Laboratory data

Nb2O5 (α, monoclinic, along a, 298 to 1073 K) | experimental | linear thermal expansion coefficient 5.633 10⁻⁶/K
Al2O3 (R-3c, ceramic, corundum, sintered corundum, 293 to 673 K) | experimental | linear thermal expansion coefficient 6.8 10⁻⁶/K
ZrTiO4 (300 K) | experimental | linear thermal expansion coefficient 7.5 10⁻⁶/K
As2S3 (amorphous, glass) | experimental | linear thermal expansion coefficient 21.4 10⁻⁶/K
RbPb2Cl5 (monoclinic, along b) | experimental | linear thermal expansion coefficient 36 10⁻⁶/K
WO3 (P4/nmm, tetragonal, along a, 1043 to 1223 K) | experimental | linear thermal expansion coefficient 23.3 10⁻⁶/K
VB2 (hexagonal) | experimental | linear thermal expansion coefficient 7.56 10⁻⁶/K
LiNbO3 (along a) | experimental | linear thermal expansion coefficient 14.8 10⁻⁶/K
GaAs (300 K) | experimental | linear thermal expansion coefficient 6.05 10⁻⁶/K
Sn (film, electrodeposited) | experimental | linear thermal expansion coefficient 23 10⁻⁶/K
LaSc3(BO3)4 | experimental | linear thermal expansion coefficient 12.3 10⁻⁶/K
CaSiO3 (β, mean, 298 to 973 K) | experimental | linear thermal expansion coefficient 5.9 10⁻⁶/K